In the laboratory, RbCuCl3 shows a unit cell of a = 6.98 Å, b = 11.94 Å, c = 6.18 Å.